Experimental results

formula & method & saturation magnetisation [T] \\
\hline
Co90Zr10 (amorphous) & experiment & 1.4 \\
Fe0.512Ni0.488 & experiment & 1.6 \\
Fe0.51Ni0.49 (nominal 50% Ni by weight) & experiment & 1.5 \\
Fe59V15O26 (film, bcc, as-deposited, oxygen-supersaturated) & experiment & 1.2 \\
LiFe5O8 (saturation) & experiment & 0.39 \\
Y2.4Eu0.6Fe3.8Ga1.2O12 (film, garnet, epitaxial film, 298 K) & experiment & 0.0196 \\
Co (P63/mmc, film, hcp, 1.0-2.0 nm sputtered film on oxidised GaAs(100)) & experiment & 1.768 \\
Fe2O3 (hematite, approximate, weak ferromagnetism from spin canting) & experiment & 0.0025 \\